Take the band gap of Na2ZnSnS4 to be 3.1 eV.

The band gap in MgDy2S4 amounts to approximately 2.38 eV.